Values from experiment

When Cu3BiS3 (high wittichenite, incongruent) is measured, the melting point is 527 °C.

Researchers measured NaI (cubic) and found that its melting point is 661 °C.

When LaCl3 (anhydrous) is measured, the melting point is 860 °C.

Researchers measured Cu2Te and found that its melting point is 1125 °C.